YbS (Fm-3m, optical absorption) by measurement -> optical gap 1.1 eV
NaEr(MoO4)2 (ceramic, tetragonal, diffuse reflectance) by measurement -> optical gap 3.69 eV
ZnO (film, direct, c-axis oriented, annealed at 300 C in air, Tauc plot, 298 K) by measurement -> optical gap 3.28 eV
In2O3 (Ia-3, film, 3.5e+20 carriers per cm³, bixbyite, doped with 5 wt% SnO2, Burstein-Moss shifted, optical transmission) by measurement -> optical gap 3.98 eV
As2S3 (amorphous, film, thermally evaporated, annealed at 150 C for 1 h, As-rich by EDX, Tauc extrapolation) by measurement -> optical gap 2.35 eV
Cu4SnS4 (film, film 0.25 um thick, optical absorption) by measurement -> optical gap 1.47 eV
Nb2O5 (amorphous, film, anodic film on Nb, approximate, Mott-Davis extrapolation) by measurement -> optical gap 3.05 eV
NiO (film, 20 nm thick, HiPIMS with 25 µs pulses, UV-Vis-NIR spectrophotometry, 298 K) by measurement -> optical gap 4.13 eV
K0.3MoO3 (Peierls gap, in the insulating state below 180 K, optical reflectivity) by measurement -> optical gap 0.15 eV
WO3 (3% Ce-doped photocatalyst) by measurement -> optical gap 2.45 eV
WO3 (film, monoclinic, hydrothermal nanoplate film, plates about 100 nm thick, UV-vis Tauc plot) by measurement -> optical gap 2.96 eV
CdSe0.65Te0.35 (P63mc, film, wurtzite, approximate, n-type polycrystalline painted film, photocurrent spectral response) by measurement -> optical gap 1.45 eV
InP (direct, square-root fit to absorption edge, optical absorption, 298 K) by measurement -> optical gap 1.35 eV
MgBi2O6 (P42/mnm, trirutile, diffuse reflectance) by measurement -> optical gap 1.61 eV
BiOI (powder, tetragonal, indirect, nanosheets about 15 nm thick, UV-Vis diffuse reflectance, 298 K) by measurement -> optical gap 1.89 eV
ZnO (P63mc, film, wurtzite, optical transmittance derivative) by measurement -> optical gap 3.27 eV
CuInS2 (I-42d, film, chalcopyrite, direct; nanocrystalline solvothermal film, about 9 nm crystallites, average of films grown 6 to 48 h, UV-vis Tauc plot) by measurement -> optical gap 1.5 eV
Ga2O3 (β, direct absorption edge, E parallel to a, undoped, (001) crystal, polarized transmittance, along a, 298 K) by measurement -> optical gap 4.55 eV
Na0.855K0.045Ba0.1Nb0.9Ti0.1O3 (ceramic, direct-gap Tauc extrapolation, UV-visible Tauc plot) by measurement -> optical gap 3.37 eV
TiO2 (I41/amd, film, anatase, Mn-doped, Mn/Ti 2 at.%, Tauc plot) by measurement -> optical gap 3.44 eV
Ga2O3 (amorphous, film, electron-beam evaporated film) by measurement -> optical gap 4.4 eV
Fe2TiO5 (ceramic, pseudobrookite, UV-Vis diffuse reflectance) by measurement -> optical gap 1.71 eV
CdTe (film, cubic, electrodeposited at 60 C, annealed at 150 C, UV-Vis Tauc plot) by measurement -> optical gap 1.52 eV
ZnO (P63mc, film, wurtzite, Al-doped (sputtered from ZnO target with 3 wt% Al2O3), Burstein-Moss widened, on sapphire, optical absorption extrapolation) by measurement -> optical gap 3.4 eV